Values from experiment

When Pt (specific gravity of mineral) is measured, the density is 21.5 g/cm³.
When Pb0.96Mn0.04Se (Fm-3m, NaCl type) is measured, the density is 8.14 g/cm³.
Researchers measured Bi (298 K) and found that its density is 9.81 g/cm³.
When KAlSiO4 (kaliophylite) is measured, the density is 2.61 g/cm³.